Reported measurements

Nd by measurement -> elastic constant C33 60.9 GPa
Ti0.44Al0.56 (Al-rich TiAl) by measurement -> elastic constant C33 176 GPa
CdS (P63mc, greenockite, 298 K) by measurement -> elastic constant C33 94.4 GPa
Al2SiO4F2 (topaz) by measurement -> elastic constant C33 294.2 GPa